Values from experiment

When C (Fd-3m, film, diamond, highly oriented film, Hall, 298 K) is measured, the hole mobility is 309 cm²/(V s).
When PbTe (1.2e+18 carriers per cm³, p-type, Ag-doped, Hall, 77 K) is measured, the hole mobility is 100 cm²/(V s).
When Ru2Si3 (1e+18 carriers per cm³, orthorhombic, approximate, along [010], Hall, 300 K) is measured, the hole mobility is 2 cm²/(V s).
Researchers measured Sb0.14GaN (film, 9e+16 carriers per cm³, wurtzite, nominal target composition, sputtered at 400 °C, p-type) and found that its hole mobility is 146 cm²/(V s).
Researchers measured IrSb3 (Im-3, 1e+19 carriers per cm³, skutterudite, p-type, 298 K) and found that its hole mobility is 460 cm²/(V s).
When PbTe is measured, the hole mobility is 930 cm²/(V s).
When PtSb2 (77 K) is measured, the hole mobility is 7300 cm²/(V s).
Researchers measured Ge (4e+16 carriers per cm³, p-type, Hall, 300 K) and found that its hole mobility is 1600 cm²/(V s).